Measured properties

Task: give the experimental result for Sb2O3.
Answer: density 5.6 g/cm³

Task: give the experimental result for LiI (Eu-doped, 6Li isotope).
Answer: density 4.1 g/cm³

Q: What density has been measured for Na4P2O7(H2O)10?
A: 1.8 g/cm³.

Q: What density has been measured for CuSO4(H2O)5?
A: 2.2 g/cm³.

Q: What density has been measured for PbLu3Nb6Cl15O6 (Pn-3, X-ray density, 293 K)?
A: 4.8 g/cm³.

Q: What density has been measured for Tl2O3 (Ia-3, avicennite, bixbyite type)?
A: 10 g/cm³.

Q: What density has been measured for Pb3Te(Zn2Ge)Ge2O14 (trigonal, calculated from X-ray cell)?
A: 6.8 g/cm³.

Task: give the experimental result for PbO2 (Pbcn, α (columbite type)).
Answer: density 9.8 g/cm³